PbO (yellow, orthorhombic (massicot)) by measurement -> melting point 888 °C
BaBi8B2O16 by measurement -> melting point 725 °C
CsZn2Cl5 by measurement -> melting point 294 °C
Sm2SnS5 (orthorhombic, incongruent) by measurement -> melting point 1000 °C
Cr7C3 by measurement -> melting point 1810 °C
Sc5Pb3 by measurement -> melting point 1700 °C
AgGaSiSe4 (congruent) by measurement -> melting point 759 °C
K1.40Sn2.20Bi7.40Se14 (monoclinic, congruent) by measurement -> melting point 689 °C
P4S7 by measurement -> melting point 308 °C
Ti2Sn (incongruent, peritectic) by measurement -> melting point 1552 °C
NbC by measurement -> melting point 3600 °C
Na2Tl (incongruent) by measurement -> melting point 154 °C
LaS2 by measurement -> melting point 1650 °C
NH4HF2 (solid) by measurement -> melting point 124.6 °C
Fe (commercial purity, approximate) by measurement -> melting point 1538 °C
NdBi (congruent) by measurement -> melting point 1900 °C
Bi2O3 (monoclinic) by measurement -> melting point 825 °C
LaI3 by measurement -> melting point 778 °C
PuSi by measurement -> melting point 1576 °C
Ni0.58Al0.42 (Pm-3m, B2) by measurement -> melting point 1590 °C
Ag2SeO3 by measurement -> melting point 530 °C
HgSe (F-43m, zincblende) by measurement -> melting point 798 °C
HfN (cubic) by measurement -> melting point 3305 °C
BiI3 by measurement -> melting point 403 °C